{"formula": "(NH4)4H6MnMo6O24(H2O)3 (for Mn)", "source": "experimental", "effective paramagnetic moment [μB]": 5.55}
{"formula": "MnWO4 (for Mn, 292 to 554 K)", "source": "experimental", "effective paramagnetic moment [μB]": 5.87}